Values from experiment

Researchers measured CuFeS2 (chalcopyrite) and found that its magnetic order is antiferromagnetic.